Measured properties

Si (without dopant segregation, with NiSi) by measurement -> Schottky barrier for electrons 0.67 eV
Ge (n-type Ge, no interlayer, with Ti) by measurement -> Schottky barrier for electrons 0.55 eV
Si (n-type, chemically prepared surface, with Mo, 300 K) by measurement -> Schottky barrier for electrons 0.59 eV
Ge (n-type, effective barrier, sputtered nitride, with WN0.15) by measurement -> Schottky barrier for electrons 0.39 eV
CdS ((10-10) face, UHV-cleaved surface, no interlayer, with Au, 298 K) by measurement -> Schottky barrier for electrons 0.8 eV
Ga2O3 (C2/m, 3e+17 carriers per cm³, β, n-type, TiN by ALD at 350 C, ideality factor 1.09, with TiN) by measurement -> Schottky barrier for electrons 0.98 eV
SiC (P63mc, 4H, n-type, unannealed contact, with Ni) by measurement -> Schottky barrier for electrons 1.45 eV
SiC (hexagonal, chemically prepared surface, with Au, 298 K) by measurement -> Schottky barrier for electrons 1.95 eV
Si (with Mo, 300 K) by measurement -> Schottky barrier for electrons 0.68 eV
Si ((100) face, emitter diode of spin-valve transistor, with Au, 290 K) by measurement -> Schottky barrier for electrons 0.81 eV
SiC (4H, highest reported value, with Au) by measurement -> Schottky barrier for electrons 1.73 eV
GaAs ((110) face, n-type, AC surface, with Ag, 300 K) by measurement -> Schottky barrier for electrons 0.93 eV
GaAs (n-type, with Fe) by measurement -> Schottky barrier for electrons 0.75 eV
SiC (P63mc, 5e+15 carriers per cm³, 4H, n-type epitaxial layer, Schottky diode, with Mo) by measurement -> Schottky barrier for electrons 1.13 eV
Si ((111) face, zero-bias barrier, vacuum-cleaved surface, with Au) by measurement -> Schottky barrier for electrons 0.73 eV
GaSb ((110) face, in situ cleaved, n-type, with Au) by measurement -> Schottky barrier for electrons 0.67 eV
ZnO (air-exposed surface, with Pt) by measurement -> Schottky barrier for electrons 0.96 eV
GaAs (approximate; depends on GaAs orientation and deposition, with ScAs) by measurement -> Schottky barrier for electrons 0.81 eV
SiC (n-type; average where reported values spread, with Al, 300 K) by measurement -> Schottky barrier for electrons 1.3 eV
SiC (3.5e+15 carriers per cm³, 4H, with Ni) by measurement -> Schottky barrier for electrons 1.3 eV
ZnO ((0001) face, low-defect crystal, oxygen plasma cleaned in vacuum, ideality factor 1.2, with Au) by measurement -> Schottky barrier for electrons 1.2 eV
SiC (P63mc, (000-1) face, 6H, n-type, C-face, as-deposited contact, with Au) by measurement -> Schottky barrier for electrons 1.14 eV
Al2O3 (film, evaporated oxide, base electrode interface, with Al, 298 K) by measurement -> Schottky barrier for electrons 1.49 eV
GaAs ((100) face, arsenic-rich surface, approximate value, with Ag) by measurement -> Schottky barrier for electrons 0.6 eV